- ZrClH0.5 (motion on O-site sublattice, low temperatures, for H): activation energy of diffusion (measured) 0.16 eV
- Si (singly positive defect component, equilibrium, for In): activation energy of diffusion (measured) 4.28 eV
- Fe (Im-3m, bcc, for N): activation energy of diffusion (measured) 0.768 eV
- GaP (for S): activation energy of diffusion (measured) 4.7 eV
- Mg2SiO4 (MgSiO3 buffered, all directions together, for Si, 1523 to 1793 K): activation energy of diffusion (measured) 4.33 eV
- TiO2 (P42/mnm, rutile, volume diffusion in bulk, for O): activation energy of diffusion (measured) 2.58 eV
- SiO2 (amorphous, film, implanted, wet oxygen ambient, for Sb): activation energy of diffusion (measured) 2.25 eV
- Fe (Im-3m, bcc α, for Fe): activation energy of diffusion (measured) 2.658 eV
- Si (for As): activation energy of diffusion (measured) 3.6 eV
- InSb (for Cd): activation energy of diffusion (measured) 1.75 eV
- Ge (for Ga, 973 to 1173 K): activation energy of diffusion (measured) 3.14 eV
- Si (intrinsic Si, neutral-vacancy component, for Sb): activation energy of diffusion (measured) 3.65 eV
- Nb2O5 (film, γ, from oxidation, for O, 813 to 1113 K): activation energy of diffusion (measured) 1.85 eV
- Cu (fcc, for Cu, 600 to 1000 K): activation energy of diffusion (measured) 2.19 eV
- LaIn3 (Pm-3m, Cu3Au type, jump-frequency activation enthalpy, Cd tracer on In sublattice, In-poor phase boundary, for Cd): activation energy of diffusion (measured) 0.81 eV
- InP (for P, 1176 to 1283 K): activation energy of diffusion (measured) 5.65 eV